Laboratory data

When AgGaSe2 (I-42d, chalcopyrite, 298 K) is measured, the unit cell is a = 5.98 Å, c = 10.88 Å.

When LaOs4P12 (Im-3, filled skutterudite) is measured, the unit cell is a = 8.084 Å.